Reported measurements

[measured] Si (intrinsic, for Si, 1493 to 1673 K): activation energy of diffusion = 4.9 eV
[measured] InAs (for Au, 873 to 1173 K): activation energy of diffusion = 0.65 eV
[measured] Si (intrinsic doping conditions, for Sb): activation energy of diffusion = 3.9 eV
[measured] Si (positive-defect term, proportional to ni/n, for B): activation energy of diffusion = 3.5 eV